Measured properties

[measured] EuGdCuTe3: magnetic order = ferrimagnetic
[measured] Au4Mn (atomically ordered): magnetic order = ferromagnetic
[measured] Yb3Fe5O12 (Ia-3d, garnet): magnetic order = ferrimagnetic
[measured] UNiSn (polycrystal, ferro-quadrupolar ordered metallic ground state): magnetic order = antiferromagnetic
[measured] Ge0.96Mn0.04Te (polycrystal, 1.2e+21 carriers per cm³, rhombohedrally distorted NaCl): magnetic order = ferromagnetic
[measured] HoB2C2: magnetic order = antiferromagnetic
[measured] Fe3BO6 (canted, weak ferromagnetic moment): magnetic order = antiferromagnetic
[measured] Fe2O3 (maghemite, defect spinel): magnetic order = ferrimagnetic
[measured] Nd (hexagonal): magnetic order = antiferromagnetic
[measured] Tb (base-plane, moments along b): magnetic order = ferromagnetic
[measured] LaCoAsO (P4/nmm, ZrCuSiAs type): magnetic order = ferromagnetic
[measured] ErCrO3 (canted): magnetic order = antiferromagnetic
[measured] Ni2.07Mn0.93Ga (5M modulated martensite): magnetic order = ferromagnetic
[measured] NdOFeAs (Fe sublattice, spin-density wave): magnetic order = antiferromagnetic
[measured] MnCO3 (rhombohedral, with weak ferromagnetism): magnetic order = antiferromagnetic
[measured] U3Cu3Sn4 (I-43d, Y3Au3Sb4 type): magnetic order = antiferromagnetic
[measured] MnCoSi (Pnma, TiNiSi type, noncollinear double helix): magnetic order = antiferromagnetic
[measured] Fe0.64Ni0.32Co0.04: magnetic order = ferromagnetic
[measured] Ni54Fe19Ga27 (10M, 14M martensite): magnetic order = ferromagnetic
[measured] MnF2 (P42/mnm, rutile, spins along c axis): magnetic order = antiferromagnetic
[measured] Ho2O3: magnetic order = antiferromagnetic
[measured] KCoF3 (perovskite): magnetic order = antiferromagnetic
[measured] KMnF3 (canted structure): magnetic order = antiferromagnetic
[measured] Fe51.5Co23.4Ni25.1: magnetic order = ferromagnetic